Laboratory data

| formula | Curie temperature [K], experimental |
|---|---|
| Co21Ge2B6 (Fm-3m, Cr23C6 type) | 467 |
| BaFe12O19 | 720 |
| Na2NiFeF7 (Imm2, ferrimagnetic) | 88 |
| La1.7Bi0.3CoMnO6 (double perovskite) | 205 |
| Fe0.82Ga1.18O3 | 208 |
| FeTi2S4 | 60 |
| TbFe4B4 (R1+eFe4B4 tetragonal (eta phase), approximate formula, slight rare-earth excess) | 16 |
| Tb5Si3Ge (Pnma, polycrystal, Gd5Si4 type) | 210 |
| Fe2Cr0.99Mn0.01Al (B2 type, disordered) | 412 |
| Tb | 220 |
| NdCo4B (P6/mmm) | 468 |
| TbCuSi (P6/mmm, AlB2 type) | 47 |
| Fe0.7018Ni0.2982 | 348 |
| Pd2MnSb (Heusler) | 247 |
| Ni2MnSn (Fm-3m, L2_1) | 344 |
| Mn1.2Fe0.8P0.74Ge0.26 (polycrystal, mechanically alloyed and spark plasma sintered, 3 K hysteresis) | 277 |